{"formula": "Al8.8Cr8.8Mo8.8Ni8.8Ti8.8N56 (Fm-3m, film, NaCl type fcc)", "source": "measured", "Young's modulus [GPa]": 205}
{"formula": "Ti3Al (P63/mmc, DO_19, 298 K)", "source": "measured", "Young's modulus [GPa]": 140}
{"formula": "(ZrO2)0.97(Y2O3)0.03 (ceramic, sintered engineering ceramic, bending, 298 K)", "source": "measured", "Young's modulus [GPa]": 205}
{"formula": "ThO2 (298 K)", "source": "measured", "Young's modulus [GPa]": 250}
{"formula": "Ni", "source": "measured", "Young's modulus [GPa]": 180}
{"formula": "AgGaS2", "source": "measured", "Young's modulus [GPa]": 52}
{"formula": "Co (P63/mmc, polycrystal, hcp, annealed, 293 K)", "source": "measured", "Young's modulus [GPa]": 209}
{"formula": "BeO (ceramic, 99.5% BeO)", "source": "measured", "Young's modulus [GPa]": 303}